Experimental results

[measured] UOTe (P4/nmm, PbFCl type): unit cell = a = 4 Å, c = 7.49 Å
[measured] ReCl3 (R-3m): unit cell = a = 10.27 Å, c = 20.37 Å
[measured] Li2UN2 (hexagonal): unit cell = a = 5.902 Å, c = 5.324 Å
[measured] NaAlSi3O8 (high albite (analbite), triclinic): unit cell = a = 8.16 Å, b = 12.87 Å, c = 7.106 Å
[measured] GaAsO4 (trigonal, quartz form, 373 K): unit cell = a = 4.994 Å, c = 11.361 Å
[measured] Mn2(AsO4)(OH) (sarkinite): unit cell = a = 12.65 Å, b = 13.51 Å, c = 10.15 Å
[measured] Gd3Mg2GaGe2O12 (Ia-3d, garnet): unit cell = a = 12.425 Å
[measured] Mg3Si4O10(OH)2 (talc): unit cell = a = 5.29 Å, b = 9.1 Å, c = 18.81 Å
[measured] Gd2Ni7 (P63/mmc, Ce2Ni7 type): unit cell = a = 4.962 Å, c = 24.23 Å
[measured] Ca2FeO3Br (P4/nmm): unit cell = a = 3.844 Å, c = 14.178 Å
[measured] UGaCo (P-62m, Fe2P type, 298 K): unit cell = a = 6.692 Å
[measured] CaCl2(NH3)8 (powder): unit cell = a = 12.114 Å, b = 7.308 Å, c = 15.083 Å
[measured] LiF (Fm-3m, NaCl type (B1)): unit cell = a = 4.018 Å
[measured] Ir2Y (Fd-3m, C15): unit cell = a = 7.518 Å
[measured] MnO (cubic): unit cell = a = 4.442 Å
[measured] PrEr3S6 (monoclinic, unique axis c (gamma angle given)): unit cell = a = 10.92 Å, b = 11.22 Å, c = 3.96 Å